Take the band gap of dimagnesium silicide (Mg2Si) to be 0.78 eV. CeMgZn2 has a band gap of 0 eV. It is a metal.